Laboratory data

According to lab measurements, AlCrTaTiZrN5 (film, nominal equimolar metals) has a Young's modulus of 360 GPa.